Experimental results

By experiment, one obtains for BaCl2 (enthalpy of atomisation at 298 K, 298.15 K) a cohesive energy of 1280 kJ/mol.

By experiment, one obtains for SiO2 (P41212, α-cristobalite, enthalpy of atomisation from thermochemical data, 298 K) a cohesive energy of 1860 kJ/mol.

By experiment, one obtains for Li (standard enthalpy of sublimation) a cohesive energy of 161 kJ/mol.

Measurements on Al2O3 (enthalpy of atomisation at 298 K, 298.15 K) yield a cohesive energy of 3080 kJ/mol.

By experiment, one obtains for Si (heat of sublimation at 25 C, 298 K) a cohesive energy of 450 kJ/mol.

By experiment, one obtains for Mg (standard enthalpy of atomization) a cohesive energy of 147 kJ/mol.

By experiment, one obtains for Sb (enthalpy of atomization at 298 K, from standard state, 298 K) a cohesive energy of 264 kJ/mol.

By experiment, one obtains for Hf (P63/mmc, hcp, sublimation enthalpy, 298 K) a cohesive energy of 618 kJ/mol.

By experiment, one obtains for S (standard enthalpy of atomisation) a cohesive energy of 277 kJ/mol.

Measurements on Nd (sublimation enthalpy at 25 C, 298 K) yield a cohesive energy of 328 kJ/mol.

By experiment, one obtains for Li (sublimation enthalpy) a cohesive energy of 155 kJ/mol.

By experiment, one obtains for Dy (P63/mmc, A3) a cohesive energy of 294 kJ/mol.